Experiment gives Rh3Y7 (hP20 (Fe3Th7 type)) a superconducting temperature of 0.32 K.
Experiment gives Mo (approximate value) a superconducting temperature of 0.95 K.
Experiments find that Ti56Hf14Nb30 has a superconducting temperature of 6.8 K.
Experiments find that Bi2Sr2Ca2Cu3O10 (2223, oxygen content unspecified (Oy)) has a superconducting temperature of 110 K.
Experiments find that Rb3C60 has a superconducting temperature of 29.6 K.
Experiments find that La1.85Sr0.15CuO4 (I4/mmm, oxygen content 4-δ) has a superconducting temperature of 40 K.
Experiments find that Hg0.8Cr0.2Ba2CaCu2O6.1 (1212, midpoint, as-synthesised) has a superconducting temperature of 90 K.
Experiments find that Zr0.25Nb0.75 (cold-worked and annealed at 700 C) has a superconducting temperature of 10.9 K.
Experiment gives Pd7P3 (α, rhombohedral) a superconducting temperature of 0.7 K.
Experiments find that Bi2Sr2CaCu2O8 (polycrystal, Bi2212, transition in mixed-phase Bi-Sr-Ca-Cu-O specimen) has a superconducting temperature of 80 K.
Experiment gives Ba0.6K0.4BiO3 (Pm-3m, polycrystal, cubic perovskite) a superconducting temperature of 31 K.
Experiment gives V3Si (Pm-3n, A15, approximate value) a superconducting temperature of 17 K.
Experiment gives InN a superconducting temperature of 3 K.
Experiment gives Hg0.8Ti0.2Ba2CaCu2O6.2 (1212, midpoint, as-synthesised) a superconducting temperature of 123 K.
Experiments find that YBa2Cu3O7 (approximate, nominal composition, oxygen content 7-y, hole-doped) has a superconducting temperature of 90 K.
Experiments find that La1.855Sr0.145CuO4 has a superconducting temperature of 36 K.